Experimental results

Measurements on Mo (bcc, 293 to 1773 K) yield a linear thermal expansion coefficient of 6.7 10⁻⁶/K. By experiment, one obtains for As2S3 (amorphous, bulk glass) a linear thermal expansion coefficient of 26.1 10⁻⁶/K. Measurements on CaCO3 (R-3c, calcite, in the basal plane) yield a linear thermal expansion coefficient of -4.7 10⁻⁶/K. Measurements on LiNbO3 (linear term of quadratic expansion, along c) yield a linear thermal expansion coefficient of 7.5 10⁻⁶/K. Measurements on ZrB2 (293 to 1623 K) yield a linear thermal expansion coefficient of 7.5 10⁻⁶/K. Measurements on Nb (bcc) yield a linear thermal expansion coefficient of 7.88 10⁻⁶/K. By experiment, one obtains for Se (P3121, trigonal, in the basal plane, 300 K) a linear thermal expansion coefficient of 69.8 10⁻⁶/K. By experiment, one obtains for Lu (298 K) a linear thermal expansion coefficient of 9.9 10⁻⁶/K. Measurements on MgF2 (tetragonal, along a) yield a linear thermal expansion coefficient of 9.4 10⁻⁶/K. By experiment, one obtains for Pu (β, 388 to 473 K) a linear thermal expansion coefficient of 30.3 10⁻⁶/K. By experiment, one obtains for Hf (293 K) a linear thermal expansion coefficient of 5.58 10⁻⁶/K. Measurements on WC (along c) yield a linear thermal expansion coefficient of 4.9 10⁻⁶/K. By experiment, one obtains for TiB2 (473 to 2073 K) a linear thermal expansion coefficient of 9.7 10⁻⁶/K. Measurements on ZrB2 (P6/mmm) yield a linear thermal expansion coefficient of 6.6 10⁻⁶/K. By experiment, one obtains for Si (Fd-3m, diamond, 300 K) a linear thermal expansion coefficient of 2.59 10⁻⁶/K. By experiment, one obtains for Yb2Zr2O7 (Fm-3m, ceramic, fluorite, 1273 K) a linear thermal expansion coefficient of 10.4 10⁻⁶/K.